Experiment gives ZnO an electronic permittivity of 3.72.